Experimental results

According to lab measurements, TiN (cubic (A1)) has a microindentation hardness of 2450 kgf/mm².

In the laboratory, HoB4 shows a microindentation hardness of 1684 kgf/mm².

In the laboratory, Cr2N (hexagonal) shows a microindentation hardness of 1571 kgf/mm².

According to lab measurements, GdB4 has a microindentation hardness of 1900 kgf/mm².

According to lab measurements, Co2Ge (hexagonal) has a microindentation hardness of 940 kgf/mm².

According to lab measurements, Fe0.9Ge0.1 (α solid solution, heat treated at 1000 C) has a microindentation hardness of 280 kgf/mm².

In the laboratory, Mo2B5 shows a microindentation hardness of 2350 kgf/mm².

According to lab measurements, TaSi2 (100 g load) has a microindentation hardness of 1560 kgf/mm².

In the laboratory, Cr3C2 (120 g load) shows a microindentation hardness of 2160 kgf/mm².

According to lab measurements, WSi2 (100 g load) has a microindentation hardness of 1310 kgf/mm².

According to lab measurements, HfB2 (50 g load, 293 K) has a microindentation hardness of 2900 kgf/mm².

In the laboratory, Mo3Si (cubic) shows a microindentation hardness of 1310 kgf/mm².

In the laboratory, Ca2SiO4 shows a microindentation hardness of 980 kgf/mm².

In the laboratory, VC0.46 (hexagonal, load 50 g) shows a microindentation hardness of 1910 kgf/mm².

According to lab measurements, W2B5 (hexagonal) has a microindentation hardness of 2700 kgf/mm².

In the laboratory, CdTe shows a microindentation hardness of 60 kgf/mm².

According to lab measurements, CeSi has a microindentation hardness of 628 kgf/mm².

According to lab measurements, In5As3Se3 (F-43m, polycrystal, sphalerite, approximate maximum of InAs-In2Se3 solid solution) has a microindentation hardness of 440 kgf/mm².

In the laboratory, Se (amorphous) shows a microindentation hardness of 42 kgf/mm².

In the laboratory, Mg0.954Zn0.046 (αMg, 25 g load, primary phase in as-solidified alloy) shows a microindentation hardness of 116 kgf/mm².

According to lab measurements, UAl3 (50 g load, 15 s) has a microindentation hardness of 300 kgf/mm².

According to lab measurements, NiAs (niccolite, natural mineral, mean value) has a microindentation hardness of 392 kgf/mm².

According to lab measurements, TaC0.85 (γ) has a microindentation hardness of 1446 kgf/mm².

In the laboratory, TaC (fcc) shows a microindentation hardness of 1790 kgf/mm².

In the laboratory, Ni2Si (293 K) shows a microindentation hardness of 450 kgf/mm².

According to lab measurements, ScAl3 (load 50 g) has a microindentation hardness of 380 kgf/mm².

According to lab measurements, Cr2B (tetragonal) has a microindentation hardness of 1350 kgf/mm².

In the laboratory, ZnGeP2 (chalcopyrite) shows a microindentation hardness of 980 kgf/mm².

In the laboratory, MnO(OH) (manganite, natural mineral, mean value) shows a microindentation hardness of 410 kgf/mm².

In the laboratory, ThSi (orthorhombic) shows a microindentation hardness of 696 kgf/mm².

In the laboratory, Cu2GeS3 (ZnS type) shows a microindentation hardness of 607 kgf/mm².

In the laboratory, TaSi2 (film, diffusion layer on Ta, siliconized 1200 C 6 h, 20 um below surface) shows a microindentation hardness of 1260 kgf/mm².